Experimental results

Task: give the experimental result for SiC (β, cubic, 293 to 1073 K).
Answer: linear thermal expansion coefficient 5.2 10⁻⁶/K

Q: What linear thermal expansion coefficient has been measured for Ta2O5?
A: 3.6 10⁻⁶/K.

Q: What linear thermal expansion coefficient has been measured for Mg (P63/mmc, hcp, 473 K)?
A: 28.8 10⁻⁶/K.

Task: give the experimental result for YAlO3 (orthorhombic perovskite, along b).
Answer: linear thermal expansion coefficient 4.3 10⁻⁶/K

Task: give the experimental result for W (film, approximate).
Answer: linear thermal expansion coefficient 4.3 10⁻⁶/K

Q: What linear thermal expansion coefficient has been measured for In0.47Ga0.53As (300 K)?
A: 5.9 10⁻⁶/K.

Task: give the experimental result for V2AlC (211 MAX phase, along c).
Answer: linear thermal expansion coefficient 9.5 10⁻⁶/K

Q: What linear thermal expansion coefficient has been measured for Nb3Sn (600 K)?
A: 8.6 10⁻⁶/K.

Q: What linear thermal expansion coefficient has been measured for Mg (99.9+ purity, 293 K)?
A: 25.2 10⁻⁶/K.

Q: What linear thermal expansion coefficient has been measured for Pu (298 K)?
A: 55.1 10⁻⁶/K.

Q: What linear thermal expansion coefficient has been measured for Al2O3 (typical value, in the basal plane)?
A: 8.3 10⁻⁶/K.

Q: What linear thermal expansion coefficient has been measured for Ir (373 K)?
A: 6.7 10⁻⁶/K.

Q: What linear thermal expansion coefficient has been measured for SiO2 (amorphous, 298 K)?
A: 0.5 10⁻⁶/K.

Q: What linear thermal expansion coefficient has been measured for Sn (273 K)?
A: 19.9 10⁻⁶/K.

Q: What linear thermal expansion coefficient has been measured for FeO (wustite, 1273 K)?
A: 18 10⁻⁶/K.

Q: What linear thermal expansion coefficient has been measured for Ba2NaNb5O15 (along a, 773 to 823 K)?
A: 8.3 10⁻⁶/K.

Task: give the experimental result for TaB2.
Answer: linear thermal expansion coefficient 8.5 10⁻⁶/K

Q: What linear thermal expansion coefficient has been measured for Ta (bcc, 294 K)?
A: 6.48 10⁻⁶/K.

Task: give the experimental result for Al (polycrystal, electrodeposited, unalloyed, 223 to 366 K).
Answer: linear thermal expansion coefficient 24.5 10⁻⁶/K

Task: give the experimental result for BN (ceramic, hexagonal, hot isostatically pressed, porosity up to 2%).
Answer: linear thermal expansion coefficient 4.1 10⁻⁶/K

Q: What linear thermal expansion coefficient has been measured for Al2TiO5 (ceramic, microcracked, sintered 2 h at 1500 C, 298 to 873 K)?
A: 1.04 10⁻⁶/K.

Task: give the experimental result for Be (in the basal plane, 298 K).
Answer: linear thermal expansion coefficient 10.6 10⁻⁶/K

Task: give the experimental result for Y0.8Ca0.2BaCo4O7 (Cmc21, ceramic, in air, mean over linear region between room temperature and 900 C, oxygen content nominal).
Answer: linear thermal expansion coefficient 9.6 10⁻⁶/K

Task: give the experimental result for Y2Si2O7 (P21/c, ceramic, γ, 300 to 1527 K).
Answer: linear thermal expansion coefficient 3.9 10⁻⁶/K

Q: What linear thermal expansion coefficient has been measured for Al2O3 (ceramic, not stated whether mean up to T, 1773 K)?
A: 9.6 10⁻⁶/K.

Task: give the experimental result for SiC (ceramic, hot pressed with 2% alumina, about 1% porosity, 298 to 1523 K).
Answer: linear thermal expansion coefficient 4.73 10⁻⁶/K

Task: give the experimental result for UO2 (mean over range, 273 to 1273 K).
Answer: linear thermal expansion coefficient 10 10⁻⁶/K

Q: What linear thermal expansion coefficient has been measured for YAlO3 (doped with about 1 at.% Nd, along b)?
A: 3.37 10⁻⁶/K.

Q: What linear thermal expansion coefficient has been measured for KZr2(PO4)3 (mean linear, anisotropic compound, 73 to 1773 K)?
A: -0.29 10⁻⁶/K.

Q: What linear thermal expansion coefficient has been measured for NaCrSi2O6 (C2/c, ureyite, along a*, 297 to 873 K)?
A: 6.9 10⁻⁶/K.

Task: give the experimental result for CaCO3 (aragonite, along principal axis 2, 313 K).
Answer: linear thermal expansion coefficient 17 10⁻⁶/K

Q: What linear thermal expansion coefficient has been measured for ZrN (Fm-3m, ceramic, NaCl type)?
A: 6.5 10⁻⁶/K.